Values from experiment

By experiment, one obtains for Rb3Bi (Fm-3m, BiF3 type, phase stable above 503 K) a unit cell of a = 8.98 Å. Measurements on CeCo4B4 (P42/nmc, 298 K) yield a unit cell of a = 5.042 Å. By experiment, one obtains for AgHgSI (high-temperature orthorhombic) a unit cell of a = 7.732 Å. By experiment, one obtains for La0.7Sr0.3Co0.3Mn0.7O3 (powder, rhombohedral perovskite, hexagonal axes, oxygen content 3-delta) a unit cell of a = 5.464 Å, c = 13.39 Å. By experiment, one obtains for AlOI (powder, AlOCl type, orthorhombic) a unit cell of b = 11.03 Å, c = 4.92 Å. By experiment, one obtains for NH4HgCl3 (E2_5) a unit cell of a = 4.2 Å, c = 7.96 Å. Measurements on Sr2MnMoO6 (Fm-3m, (NH4)3FeF6 type) yield a unit cell of a = 7.98 Å. Measurements on PdP2 (PdP2 type, 298 K) yield a unit cell of c = 6.206 Å. Measurements on PdP2 (PdP2 type, 298 K) yield a unit cell of b = 5.857 Å. Measurements on Cs2NaYbCl6 (Fm-3m, cubic elpasolite, 300 K) yield a unit cell of a = 10.672 Å. Measurements on Bi0.80Tb0.20FeO3 (ceramic, GdFeO3-type orthorhombic, monoclinic perovskite subcell, monoclinic perovskite subcell, nominal composition, coexists with rhombohedral phase, 298 K) yield a unit cell of a = 3.911 Å, b = 3.903 Å, c = 3.911 Å. By experiment, one obtains for VOSO4(H2O)5 (monoclinic) a unit cell of a = 12.94 Å, b = 9.75 Å, c = 7.01 Å. By experiment, one obtains for Fe9S11 (smythite) a unit cell of a = 3.47 Å, c = 34.5 Å. By experiment, one obtains for TlTmS2 (R-3m, alpha-NaFeO2 type) a unit cell of a = 4.01 Å, c = 22.52 Å. Measurements on Ca(BO2)2 (Pbcn setting) yield a unit cell of a = 11.604 Å, b = 4.285 Å, c = 6.214 Å. Measurements on InAs (cubic, 300 K) yield a unit cell of a = 6.059 Å. Measurements on AlCl3 (monoclinic AlCl3 type) yield a unit cell of a = 5.92 Å, b = 10.22 Å, c = 6.16 Å. By experiment, one obtains for Ta2AlC (P63/mmc) a unit cell of a = 3.07 Å, c = 13.8 Å. By experiment, one obtains for MgFe2O4 (Fd-3m, spinel, 298 K) a unit cell of a = 8.36 Å. By experiment, one obtains for Cu2Se (orthorhombic, phase coexisting with AgCuSe in Ag0.4Cu1.6Se crystal, 373 K) a unit cell of a = 4.139 Å, b = 7.029 Å, c = 20.434 Å. By experiment, one obtains for Na6Pb4(BeF4)6F2 (P63/m, apatite) a unit cell of a = 9.531 Å. By experiment, one obtains for AgZn (Pm-3m, CsCl type (B2)) a unit cell of a = 3.162 Å. By experiment, one obtains for KYSiS4 (monoclinic) a unit cell of a = 6.37 Å, b = 6.56 Å, c = 8.61 Å. By experiment, one obtains for Eu2B5O9Br a unit cell of a = 11.503 Å, b = 11.382 Å, c = 6.484 Å. By experiment, one obtains for HfN (Fm-3m, NaCl type) a unit cell of a = 4.52 Å. By experiment, one obtains for SiC (hexagonal) a unit cell of a = 3.07 Å. Measurements on PrB6 (Pm-3m, CaB6 type (D21)) yield a unit cell of a = 4.13 Å. Measurements on U2N2S (P-3m1, hexagonal La2O3 type) yield a unit cell of c = 6.587 Å. Measurements on K6Pb4Cr6O24F2 (P63/m, powder, apatite, nominal composition) yield a unit cell of a = 10.34 Å, c = 7.6 Å. Measurements on PuH3 (hexagonal) yield a unit cell of a = 3.78 Å, c = 6.76 Å. By experiment, one obtains for HgPb2 (I4/mmm, leadamalgam) a unit cell of a = 3.545 Å, c = 4.525 Å. By experiment, one obtains for Mg3Si2O5(OH)4 (orthochrysotile 2Orcl) a unit cell of b = 9.2 Å.